Reported measurements

compound & method & static permittivity \\
\hline
Sr2Ce2Ti5O16 (ceramic, at microwave (GHz) frequency) & experiment & 113 \\
GaP (zincblende, 298 K) & experiment & 11.1 \\